Reported measurements

In the laboratory, Ti (0 K) shows a cohesive energy of 4.63 eV per atom.
According to lab measurements, Sr (heat of sublimation at 298 K, 298 K) has a cohesive energy of 1.7 eV per atom.
In the laboratory, CrI3 shows a cohesive energy of 2.39 eV per atom.
According to lab measurements, RbF has a cohesive energy of 3.55 eV per atom.